Laboratory data

compound	refractive index (lab-measured)
Al2(SO4)3(H2O)15.5 (at 589 nm, alunogen, natural, partly dehydrated, least principal value)	1.46
Ca2B5SiO9(OH)5 (at 589 nm, howlite, mean index)	1.59
P (at 589 nm, biaxial form, least principal value)	3.11
HgBr2 (at 589 nm, least principal value)	1.879
Si	3.8
Al2O3 (α (ruby), doped with 0.05 wt% Cr3+, 298 K)	1.76
BaTiO3 (perovskite, ferroelectric, in the basal plane)	2.412
Ca5Si6O16(OH)2 (at 589 nm, 9 Å tobermorite (riversideite), orthorhombic, greatest principal value)	1.605